Laboratory data

formula & method & refractive index \\
\hline
BaCO3 (at 589.6 nm, orthorhombic, least principal value) & experiment & 1.529 \\
Na2SO4 (at 589 nm, orthorhombic, greatest principal value) & experiment & 1.4809 \\
Pt (film, at 1000 nm, sputtered) & experiment & 3.42 \\
Ge (at 590 nm, 300 K) & experiment & 5.6 \\
NH4H2PO4 (wavelength within 546-633 nm, along c) & experiment & 1.48 \\
CdGeAs2 (at 10000 nm, in the basal plane, 298 K) & experiment & 3.5078 \\
KNbO3 (at 632.8 nm, along b) & experiment & 2.3296 \\
Nb2O5 (C2/c, at 632.8 nm, B) & experiment & 2.64 \\
SiO2 (amorphous, film, at 500 nm, electron-beam evaporated) & experiment & 1.46 \\
Ca3Si6O12(OH)6(H2O)5 (at 589 nm, nekoite, single value for triclinic crystal) & experiment & 1.535 \\
CsBr (at 3000 nm) & experiment & 1.67 \\
CaCO3 (powder, mean index of pigment) & experiment & 1.57 \\
Ca1.996Mn0.012Mg0.012Al2.001Fe0.990Ti0.004Si2.984O12(OH) (at 589 nm, epidote, natural, greatest principal value) & experiment & 1.79 \\
Al2(OH)2Si4O10 (P-1, at 589 nm, pyrophyllite 1Tc, middle principal value) & experiment & 1.588 \\
NaAlSi2O6 (C2/c, at 589 nm, jadeite, least principal value) & experiment & 1.65 \\
CoCe(NO3)6(H2O)8 (at 589 nm, least principal value) & experiment & 1.577 \\
TlI (at 546 nm, 298 K) & experiment & 2.85 \\
CdTe (at 4133 nm) & experiment & 2.68 \\
BaMgF4 (at 1060 nm, middle principal value) & experiment & 1.458 \\
CeO2 (film, at 550 nm, substrate at 300 C, inhomogeneous film) & experiment & 2.4 \\
Tl2Cu(SeO4)2(H2O)6 (at 589 nm, greatest principal value) & experiment & 1.672 \\
NiSO4(H2O)7 (at 589 nm, morenosite, single value) & experiment & 1.489 \\
KCl (at 300 nm, cubic, 298 K) & experiment & 1.5455 \\
CdHg(SCN)4 (at 1060 nm, along c, 300 K) & experiment & 1.728 \\